Values from experiment

- K3Fe(CN)6 (monoclinic, pseudo-orthorhombic cell): monoclinic angle β (measured) 90 °
- AlF(OH)2 (zharchikhite): monoclinic angle β (measured) 116.24 °